[experimental] Ti (α, 273 to 373 K): linear thermal expansion coefficient = 8.4 10⁻⁶/K
[experimental] V (200 K): linear thermal expansion coefficient = 7.4 10⁻⁶/K